- Cr5Si3 (film, at 590.4 nm, polycrystalline film): extinction coefficient (lab-measured) 2.069
- Cr (film, at 560 nm, approximate): extinction coefficient (lab-measured) 4.41